According to lab measurements, Al22.667O28N4 (nominal composition, x typically 1, 300 K) has a heat capacity of 858 J/(mol K).

In the laboratory, Na2SO4 (298 K) shows a heat capacity of 128.2 J/(mol K).

In the laboratory, CaNa(PO3)3 shows a heat capacity of 240 J/(mol K).

According to lab measurements, Li3N (298.15 K) has a heat capacity of 75.15 J/(mol K).